Band gap
- Li3AlN2: 4.4 eV
- Al2Te3: 2.5 eV
- Th3Al2: 0 eV
- VAl3: 0 eV